Experimental results

compound, source, melting point [°C]
LaGaO3, measured, 1720
"Y3Al5O12 (Ia-3d, garnet, doped with 1 at% Nd)", measured, 1970